Laboratory data

By experiment, one obtains for LiNbO3 (r33, unclamped, 200 Hz-10 kHz, congruent, corrected for piezoelectric elongation, 298 K) a Pockels coefficient of 30.5 pm/V.